Laboratory data

Task: give the experimental result for SiO2 (amorphous, at 185.2 nm, fused quartz).
Answer: refractive index 1.5743

Q: What refractive index has been measured for KAlSiO4 (at 589 nm, kalsilite, in the basal plane)?
A: 1.542.

Task: give the experimental result for In (at 1560 nm, 298 K).
Answer: refractive index 2.31

Task: give the experimental result for Ca5(PO4)3(OH) (at 589 nm, apatite, along c).
Answer: refractive index 1.646

Task: give the experimental result for HAl(UO2)4(PO4)4(H2O)40 (at 589 nm, uranospathite).
Answer: refractive index 1.511

Q: What refractive index has been measured for Y3Al5O12?
A: 1.819.

Task: give the experimental result for TiO2 (I41/amd, anatase).
Answer: refractive index 2.45

Q: What refractive index has been measured for KH2AsO4 (at 546 nm, tetragonal, along c, 298 K)?
A: 1.521.

Q: What refractive index has been measured for SiO2 (at 500 nm, quartz)?
A: 1.55.

Q: What refractive index has been measured for Cu3(CO3)2(OH)2 (at 589 nm, azurite, greatest principal value)?
A: 1.836.

Q: What refractive index has been measured for TlBr0.457I0.543 (at 640 nm, KRS-5, smoothed tabulation, 298 K)?
A: 2.5675.

Task: give the experimental result for TiN (at 650 nm).
Answer: refractive index 1.15

Task: give the experimental result for PbMoO4 (at 600 nm, along c).
Answer: refractive index 2.273

Q: What refractive index has been measured for NaBr (at 750 nm)?
A: 1.631.

Q: What refractive index has been measured for ZnSe (at 500 nm, CVD material, 298 K)?
A: 2.7.

Q: What refractive index has been measured for K2Cu3O(SO4)3 (at 589 nm, middle principal value)?
A: 1.594.

Q: What refractive index has been measured for Ca6Si6O17(OH)2 (at 589 nm, xonotlite, middle principal value)?
A: 1.583.

Task: give the experimental result for Mn13SbSi2O24 (P6/mmm, at 589 nm, långbanite, in the basal plane).
Answer: refractive index 2.36

Task: give the experimental result for KCl (film, visible).
Answer: refractive index 1.48

Q: What refractive index has been measured for Na0.25K0.51Mg2.98Ca0.99Fe1.20Al7.25Si27.50O72(H2O)23.12 (at 589 nm, ferrierite, natural sample, analysed composition, greatest principal value)?
A: 1.491.

Q: What refractive index has been measured for ZnSeO4(H2O)6 (at 434 nm, along c)?
A: 1.5165.

Task: give the experimental result for Pb5(PO4)3Cl (at 589 nm, pyromorphite, along c, 298 K).
Answer: refractive index 2.042

Q: What refractive index has been measured for LiInS2 (at 425 nm, along c)?
A: 2.4208.

Task: give the experimental result for (HfO2)0.9(Y2O3)0.1.
Answer: refractive index 2.083